Laboratory data

Task: give the experimental result for N (Pa-3, α, below -237.6 C).
Answer: unit cell a = 5.661 Å